Experimental results

- Ta0.335Nb0.335Hf0.11Zr0.11Ti0.11Al0.15 (Im-3m, bcc): superconducting temperature (lab-measured) 6.6 K
- Yb0.8Gd0.2Ba2Cu3O7 (ceramic, zero resistivity, oxygen content 7-delta, sintered at 905 C): superconducting temperature (lab-measured) 91 K
- HgBa2Ca2Cu3O8 (film, Hg1223, Re-doped, zero resistance, on SrTiO3): superconducting temperature (lab-measured) 131 K
- MoC (Fm-3m, cubic NaCl type, splat-cooled, metastable): superconducting temperature (lab-measured) 14 K
- Bi2Sr2Ca2Cu3O10 (tetragonal): superconducting temperature (lab-measured) 110 K
- Ga (bulk): superconducting temperature (lab-measured) 1.1 K
- Zr0.7Nb0.3 (approximate, annealed 1 h at 500 C): superconducting temperature (lab-measured) 8 K
- Tl0.86Ba1.3La0.7CuO4.60 (polycrystal, tetragonal, as quenched): superconducting temperature (lab-measured) 38 K
- PdBiSe (pyrite type): superconducting temperature (lab-measured) 1 K
- Sn (mean atomic mass 118.7): superconducting temperature (lab-measured) 3.7 K
- Bi2Sr2Ca3Cu4O12 (film, 2324, n=4 member): superconducting temperature (lab-measured) 90 K
- Pd3Ag2S: superconducting temperature (lab-measured) 1.1 K
- Nb3.68Ge (Pm-3n, film, A15, transition midpoint, CVD film): superconducting temperature (lab-measured) 19 K
- Li2Pd3B (polycrystal, approximate): superconducting temperature (lab-measured) 7 K
- Ba1.8La1.2Cu3O7.1 (zero resistance): superconducting temperature (lab-measured) 53 K
- Ge13Lu3Ru4 (cP40 (Pr3Rh4Sn13 type)): superconducting temperature (lab-measured) 2.3 K
- Bi2Sr2CaCu2O8 (oxygen-excess O8+delta): superconducting temperature (lab-measured) 87 K
- V: superconducting temperature (lab-measured) 5.2 K
- Tl1.58Ba2CuO5.30 (polycrystal, as quenched): superconducting temperature (lab-measured) 64 K
- Tl2Ba2Ca2Cu3O10 (film, 2223, encapsulated growth on LaAlO3): superconducting temperature (lab-measured) 120 K
- FeSe (film, multilayer film, electron-doped by potassium coating on surface): superconducting temperature (lab-measured) 48 K
- SrCsFe4As4 (P4/mmm, 1144): superconducting temperature (lab-measured) 37 K
- HfN (powder, cubic, combustion-synthesized powder): superconducting temperature (lab-measured) 6.6 K
- La1.93Sr0.07CuO4 (oxygen-deficient): superconducting temperature (lab-measured) 14 K
- Ti0.5V0.5 (Im-3m, bcc): superconducting temperature (lab-measured) 7.1 K
- Zn: superconducting temperature (lab-measured) 0.83 K
- (Sr0.8Ca0.2)0.9La0.1CuO2 (P4/mmm, ceramic, infinite-layer, diamagnetic onset): superconducting temperature (lab-measured) 37 K
- Ti0.94Mo0.05Al0.01 (martensite, annealed and quenched, transition midpoint): superconducting temperature (lab-measured) 3.1 K
- K2CsC60 (fcc): superconducting temperature (lab-measured) 24 K
- EuBa2Cu3O7.10 (orthorhombic, resistive midpoint, as grown in O2): superconducting temperature (lab-measured) 95 K
- Cr3Ru (Pm-3n, Cr3Si type, cast): superconducting temperature (lab-measured) 2.1 K
- PdH (maximum, H:Pd about 1): superconducting temperature (lab-measured) 8.5 K